Task: give the experimental result for Ca1.97Sm0.03GaNbO6 (Pnma, powder, double perovskite, 2p, higher-energy peak of doublet, C 1s referenced, for Ca).
Answer: core-level binding energy 350.41 eV

Q: What core-level binding energy has been measured for K3Rh(NO2)3Cl3 (2p3/2, for K)?
A: 293.2 eV.

Q: What core-level binding energy has been measured for Al2O3 (film, 2p, ALD film, for Al)?
A: 74.32 eV.

Task: give the experimental result for K3RhF6 (powder, 2p3/2, relative to vacuum, charging-corrected with C 1s = 290.0 eV, for K).
Answer: core-level binding energy 299 eV

Q: What core-level binding energy has been measured for Au (5p3/2, for Au)?
A: 58 eV.

Q: What core-level binding energy has been measured for Fe2O3 (film, 2p3/2, for Fe)?
A: 711 eV.

Q: What core-level binding energy has been measured for Tl2CaBa2Cu2O8 (ceramic, 2p3/2, scraped surface, C1s at 285.0 eV, sample about 80% this phase, for Ca)?
A: 345.4 eV.

Task: give the experimental result for Rb (2p1/2, for Rb).
Answer: core-level binding energy 1864 eV

Q: What core-level binding energy has been measured for Cr2O3 (2p3/2, for Cr)?
A: 576.8 eV.

Q: What core-level binding energy has been measured for Mn (L2 (2p1/2), relative to Fermi level, for Mn)?
A: 649.1 eV.

Task: give the experimental result for KI (3s, for I).
Answer: core-level binding energy 1073.2 eV

Q: What core-level binding energy has been measured for Li2Si2O5 (polycrystal, O 1s, non-bridging oxygen, glass ceramic crystallized at 1 atm, for O)?
A: 529.51 eV.

Task: give the experimental result for Bi2Ti2O7 (Fd-3m, powder, pyrochlore, 4f5/2, C 1s at 284.68 eV, for Bi).
Answer: core-level binding energy 164.58 eV

Task: give the experimental result for Sc (3s, relative to Fermi level, for Sc).
Answer: core-level binding energy 51.1 eV

Task: give the experimental result for Ga (3d5/2, for Ga).
Answer: core-level binding energy 18.7 eV

Task: give the experimental result for Mg3V2O8 (powder, V 2p3/2, minority V4+ component from peak fit, for V).
Answer: core-level binding energy 516 eV

Q: What core-level binding energy has been measured for TiO2 (film, 2p3/2, oxide on Ti worn at 400 C, approximate, for Ti)?
A: 458.5 eV.

Q: What core-level binding energy has been measured for Y2O3 (O 1s, for O)?
A: 529.3 eV.

Task: give the experimental result for Nd (3p1/2 (M2), relative to Fermi level, for Nd).
Answer: core-level binding energy 1408 eV

Task: give the experimental result for NaI (1s, for Na).
Answer: core-level binding energy 1070.3 eV

Task: give the experimental result for U (5p1/2, for U).
Answer: core-level binding energy 258.4 eV

Task: give the experimental result for TiS2 (amorphous, film, 2p3/2, for S).
Answer: core-level binding energy 161.3 eV

Task: give the experimental result for Ra (6p3/2, for Ra).
Answer: core-level binding energy 19 eV

Q: What core-level binding energy has been measured for Y0.80Ca0.20MnO3 (1s, C 1s at 284.8 eV, for O)?
A: 529.8 eV.